Fe2O3 (hematite, 100 g load, mean value, natural mineral) was studied experimentally, and its Vickers hardness equals 1009 kgf/mm².
As measured, Bi2S3 (bismuthinite, natural mineral, mean value) is found to have a Vickers hardness of 127 kgf/mm².
CrB2 (hexagonal) was studied experimentally, and its Vickers hardness equals 2100 kgf/mm².
As measured, Mg (polycrystal, extruded) is found to have a Vickers hardness of 48 kgf/mm².
CrB2 (hexagonal, HV 0.1) was studied experimentally, and its Vickers hardness equals 1800 kgf/mm².
Ru (HV 5, 300 K) was studied experimentally, and its Vickers hardness equals 350 kgf/mm².
As measured, (Ni0.78P0.12B0.1)99Al1 (amorphous, melt-spun wire) is found to have a Vickers hardness of 690 kgf/mm².
Os (P63/mmc, hcp) was studied experimentally, and its Vickers hardness equals 435 kgf/mm².
As measured, Al (Fm-3m, fcc, annealed, 99.996% pure) is found to have a Vickers hardness of 20 kgf/mm².
As measured, Os is found to have a Vickers hardness of 530 kgf/mm².
Mg12Nd (523 K) was studied experimentally, and its Vickers hardness equals 102 kgf/mm².
As measured, ThC is found to have a Vickers hardness of 1000 kgf/mm².